Experimental results

In the laboratory, K (M2,3, for K) shows a core-level binding energy of 18 eV.